Values from experiment

- Fe2O3 (2p1/2, Fe3+, for Fe): core-level binding energy (lab-measured) 723.6 eV
- (ZrO2)92(Y2O3)7.8(Tb4O7)0.2 (Fm-3m, cubic (c-ZrO2), 3d3/2, before annealing, for Tb): core-level binding energy (lab-measured) 1277.1 eV
- Bi (5d3/2, for Bi): core-level binding energy (lab-measured) 27 eV
- NdBa0.5Sr0.5Co1.8Cu0.2O5.42 (P4/mmm, tetragonal double perovskite, O 1s, lattice oxygen, for O): core-level binding energy (lab-measured) 528.3 eV